Reported measurements

- AlAs (with GaAs): size of the valence band offset (experimental) 0.55 eV
- CdSe (with Si): size of the valence band offset (experimental) 1.2 eV
- Si (hole barrier, approximate, with SiO2, Si's edge is higher): size of the valence band offset (experimental) 4.8 eV
- SiC (P63mc, (0001) face, 4H, with SiO2, SiC's edge is higher): size of the valence band offset (experimental) 2.9 eV
- GaAs (no Si interlayer or delta-doping, with AlAs, GaAs's edge is higher): size of the valence band offset (experimental) 0.44 eV
- GaAs ((211) face, GaAs 1x1 starting surface, with Ge): size of the valence band offset (experimental) 0.53 eV
- ZnS ((111) face, Si(111) substrate, interfacial S-Si dipole layer, with Si): size of the valence band offset (experimental) 0.7 eV
- AlN (film, with Si): size of the valence band offset (experimental) 2.8 eV
- CdTe (amorphous Ge on cleaved CdTe, with Ge, Ge's edge is higher): size of the valence band offset (experimental) 0.85 eV
- Al0.48In0.52As (with Ga0.47In0.53As, Ga0.47In0.53As's edge is higher): size of the valence band offset (experimental) 0.2 eV
- AlN (AlN/InN order; depends on growth order, with InN): size of the valence band offset (experimental) 1.32 eV
- LaAlO3 (film, with Si, Si's edge is higher): size of the valence band offset (experimental) 3.1 eV
- ZnGeN2 (film, average of Zn 3d and Ge 3d results, with GaN, ZnGeN2's edge is higher): size of the valence band offset (experimental) 1.55 eV
- ZnSe (with GaAs, GaAs's edge is higher): size of the valence band offset (experimental) 1.03 eV
- SiO2 (approximate, gate oxide on Si, with Si, Si's edge is higher): size of the valence band offset (experimental) 4.6 eV
- GaAs0.51Sb0.49 (with InP): size of the valence band offset (experimental) 0.75 eV